composition	density (lab-measured) [g/cm³]
ZnSb (orthorhombic)	6.4
Ca(VO)(Si4O10)(H2O)4 (Cmc21, pentagonite, calculated from X-ray cell)	2.3
Na0.15Ca0.85Al1.85Si2.15O8 (bytownite)	2.8
Ca2Fe(CN)6(H2O)12 (triclinic, 298 K)	1.7
UO2(ClO4)2(H2O)6	2.6
NpF6 (298 K)	5
Al7(BO3)(SiO4)3O3 (dumortierite)	3.3
Na3BN2 (monoclinic, X-ray density from lattice parameters)	2.1
Ar (cubic, 4.2 K)	1.8
Fe (given as specific gravity)	7.9
Fe3S4 (Fd-3m, spinel, from unit cell)	4.1
AgCNO (cyanate)	4.1